Measured properties

formula, source, unit cell
ThB6 (cubic), measured, a = 4.11 Å
Ca10(PO4)6F2 (apatite), measured, "a = 9.36 Å, c = 6.88 Å"
Mg3BPO7 (α (orthorhombic)), measured, b = 4.89 Å
NiCl(OH), measured, "a = 3.28 Å, c = 17.02 Å"
"Gd (P63/mmc, hcp, 293 K)", measured, "a = 3.63 Å, c = 5.76 Å"
"La1.5Mg0.5Ni7 (R-3m, powder, 3R (Gd2Co7 type))", measured, "a = 5.04 Å, c = 36.3 Å"
"Bi2O2(OH)(NO3) (powder, orthorhombic)", measured, "a = 5.39 Å, b = 5.4 Å, c = 17.14 Å"
"ThCu2 (P6/mmm, powder, AlB2 type (C32))", measured, "a = 4.35 Å, c = 3.47 Å"
Hf2SnC (P63/mmc), measured, "a = 3.3 Å, c = 14.4 Å"
"ZrTe (P63/mmc, NiAs type, 298 K)", measured, "a = 3.95 Å, c = 6.65 Å"
ScCuSi (hexagonal), measured, "a = 6.44 Å, c = 3.92 Å"
"Tl1.8Ba2CuO6 (I4/mmm, tetragonal Tl-2201, oxygen content 6+delta; 880 C/3 h; non-superconducting sample)", measured, "a = 3.87 Å, c = 23.14 Å"
"K3Tm(SO4)3 (structure type 3, monoclinic, unique axis c, Bb setting)", measured, "a = 10.39 Å, b = 9.21 Å, c = 14.72 Å"
"Cu2HgGeS4 (orthorhombic, high-temperature modification)", measured, c = 6.33 Å
HgSb4S8 (livingstonite), measured, a = 21.48 Å
"Se (hexagonal, 298 K)", measured, "a = 4.36 Å, c = 4.95 Å"
Ca2Mg5Si8O22(OH)2 (tremolite), measured, "a = 9.82 Å, b = 18.05 Å, c = 5.27 Å"
"RbCaH3 (Pm-3m, cubic perovskite, 298 K)", measured, a = 4.55 Å
Y2Fe17, measured, "a = 8.48 Å, c = 8.26 Å"
"(PbS)1.14NbS2 (orthorhombic misfit layer, NbS2 sublattice)", measured, "a = 3.31 Å, b = 5.8 Å, c = 23.81 Å"
GaLi(PO3)4 (Pbna setting), measured, "a = 8.24 Å, b = 9.04 Å, c = 12.54 Å"
RbCr(SO4)2(H2O)12 (alum), measured, a = 12.28 Å
Fe3C (orthorhombic), measured, "a = 4.52 Å, b = 5.09 Å, c = 6.74 Å"
Ba(Fe0.5W0.5)O3 ((NH4)3FeF6 type), measured, a = 8.13 Å
Cr5O12, measured, b = 8.21 Å
"Mn2RuGa (film, L2_1, cubic, out-of-plane parameter, film on MgO (001))", measured, a = 6.05 Å
"CuZn2 (danbaite, cubic)", measured, a = 7.76 Å
BaY0.5Re0.5O3 ((NH4)3FeF6 type), measured, a = 8.37 Å
"FeSO4(H2O) (powder, szomolnokite, 57Fe-enriched, 298 K)", measured, "a = 7.09 Å, b = 7.55 Å, c = 7.78 Å"
"Au0.47Mn0.53 (tetragonal, 47 at.% Au, 426 K)", measured, a = 3.23 Å
TlCo2S2 (I4/mmm), measured, "a = 3.74 Å, c = 12.96 Å"
"MoB (I41/amd, B_g (MoB type))", measured, "a = 3.1 Å, c = 16.95 Å"